Reported measurements

Researchers measured PrO1.83 (298 K) and found that its formation enthalpy is -228 kcal/mol. Researchers measured MgH2 (298 K) and found that its formation enthalpy is -17.8 kcal/mol. Researchers measured Cs2O4 and found that its formation enthalpy is -137.64 kcal/mol. Researchers measured SiC and found that its formation enthalpy is -15.2 kcal/mol. When La2(SO4)3 (298 K) is measured, the formation enthalpy is -939.8 kcal/mol. When MoSi2 (listed as formation energy, 298 K) is measured, the formation enthalpy is -31.4 kcal/mol. Researchers measured Ni3Al (Pm-3m, Cu3Au type) and found that its formation enthalpy is -37.6 kcal/mol. Researchers measured CaBr2 (298 K) and found that its formation enthalpy is -161.8 kcal/mol.